In the laboratory, NaBr (powder, isothermal) shows a bulk modulus of 18 GPa.
In the laboratory, Pd (corrected for zero-point effects) shows a bulk modulus of 195 GPa.